CaF2 (rounded to one decimal, opacifier crystals in glaze) | experimental | refractive index 1.4
Fe3(AsO4)2(OH)3(H2O)5 (P-43m, at 589 nm, pharmacosiderite, n or nY, greenish natural crystal) | experimental | refractive index 1.704